Measured properties

composition, source, work of adhesion [J/m²]
"NiO (liquid metal, with Sn, 1275 K)", measured, 0.955
"TiO0.86 (liquid metal, from contact angle, with Cu, 1423 K)", measured, 1.65